Measurements on KBr (along [100], 293 K) yield a longitudinal speed of sound of 3.55 km/s.
By experiment, one obtains for SiO2 (C2/c, coesite, Hill average from single-crystal constants, 298 K) a longitudinal speed of sound of 8.202 km/s.
Measurements on ZnSe (low temperature, along [100]) yield a longitudinal speed of sound of 4.21 km/s.
Measurements on NaClO3 (cubic, Hill average of single-crystal constants, 298 K) yield a longitudinal speed of sound of 4.209 km/s.
Measurements on SnO2 (P42/mnm, polycrystal, rutile) yield a longitudinal speed of sound of 6.91 km/s.
Measurements on ZnSe (cubic, along [110], 300 K) yield a longitudinal speed of sound of 4.61 km/s.
By experiment, one obtains for RbCl (Fm-3m, rock salt, Hill average from single-crystal stiffnesses, 298 K) a longitudinal speed of sound of 3.07 km/s.
By experiment, one obtains for NaCl (halite, isotropic polycrystalline average) a longitudinal speed of sound of 4.5 km/s.